When Ti (hexagonal) is measured, the unit cell is a = 2.951 Å, c = 4.685 Å.
Researchers measured Rb4SnS4(H2O)4 (triclinic) and found that its unit cell is a = 7.891 Å, b = 8.023 Å, c = 12.671 Å.